Experiment gives TaC (Fm-3m, B1, 300 K) a shear modulus of 220 GPa.